composition & method & formation enthalpy [kJ/mol] \\
\hline
OsO4 (monoclinic, 298 K) & experiment & -393.7 \\
Be3N2 (298 K) & experiment & -569 \\
LiCl (298 K) & experiment & -405 \\
Ti3O5 (α, 298 K) & experiment & -2460 \\